Forbidden gap
- Cu₃TbS₃: 1.62 eV
- Cu₃TaS₄: 2.75 eV